## ReB2 (hexagonal, approximate value)
Measured results
Vickers hardness: 22 GPa

## Y2O3 (ceramic, cubic)
Measured results
Vickers hardness: 7.2 GPa

## MgO (polycrystal, minimum versus grain size, 30 um grains, 0.1 kg load, 298 K)
Measured results
Vickers hardness: 9.2 GPa

## Al2O3 (298 K)
Measured results
Vickers hardness: 19.5 GPa

## VB2 (P6/mmm, C32, 50 g load)
Measured results
Vickers hardness: 19.6 GPa

## TiB2 (ceramic, hot pressed, 98% dense)
Measured results
Vickers hardness: 26 GPa

## SiC (ceramic, porosity below 2%)
Measured results
Vickers hardness: 25.5 GPa

## ThO2 (298 K)
Measured results
Vickers hardness: 10 GPa